Measured properties

Experiments find that CrSi2 (bulk sample, 300 K) has a density of 4.95 g/cm³.